Values from experiment

- Rh0.5Cr0.5 (P63/mmc, ε hcp, annealed at 1200 °C): unit cell (measured) a = 2.67 Å, c = 4.25 Å
- Mg(OH)2 (brucite): unit cell (measured) a = 3.13 Å, c = 4.74 Å